Measured properties

Task: give the experimental result for CaFeSiO4 (at 589 nm, olivine, greatest principal value).
Answer: refractive index 1.743

Q: What refractive index has been measured for K2Si4O9 (at 589 nm, middle principal value)?
A: 1.479.

Q: What refractive index has been measured for CaCu(UO2)(PO4)2(H2O)4 (C2/m, at 589 nm, ulrichite, greatest principal value)?
A: 1.634.

Task: give the experimental result for SiO2 (at 589 nm, quartz, along c).
Answer: refractive index 1.5533

Task: give the experimental result for SiO2 (at 718.9 nm, quartz, absolute index (relative to vacuum), along c, 296 K).
Answer: refractive index 1.5495

Task: give the experimental result for Be3Al2Si6O18 (P6/mcc, at 589 nm, beryl, in the basal plane).
Answer: refractive index 1.581

Q: What refractive index has been measured for MgO (film, sputtered film, middle of transparent range)?
A: 1.69.

Q: What refractive index has been measured for KTa0.65Nb0.35O3 (at 633 nm, along c)?
A: 2.27.